Measurements on SiO2 (amorphous, fused silica, visible light, 298 K) yield a refractive index of 1.47.